Reported measurements

| formula | transverse speed of sound [m/s], experimental |
|---|---|
| Y3Al5O12 (along [100]) | 5000 |
| Ba2NaNb5O15 (orthorhombic mm2, polarised in the bc plane, along 45° from c in the bc plane) | 3575 |
| SiO2 (amorphous, fused quartz) | 3764 |
| SiO2 (quartz, polarised parallel to X, along AT cut normal) | 3320 |
| Ca3TaGa3Si2O14 (langasite type, quasi-shear, along Y axis [10-10]) | 2991 |
| AlPO4 (berlinite, AT-cut plate, thickness shear mode, along normal to AT cut) | 2870 |
| SN (faster transverse mode, along [020]) | 2000 |
| NaCN (Fm-3m, cubic, NaCl type (NaCN I), slow transverse mode, along [110], 293 K) | 454 |
| Tl (P63/mmc, hcp) | 480 |
| Al2O3 (sapphire, along c) | 6036 |
| Sr (Fm-3m, fcc, 298 K) | 1530 |
| Cr | 3860 |
| K0.8Na0.2NbO3 ([001]C-poled, polarised parallel to poling (c44D), along [100]) | 4470 |
| Zn4Si2O7(OH)2(H2O) (hemimorphite, single observed shear mode, near a-c plane; along = direction cosines, along [0.169,0.023,-0.985], 298 K) | 3312 |
| Ag (293 K) | 1698 |
| Cr (323 K) | 3980 |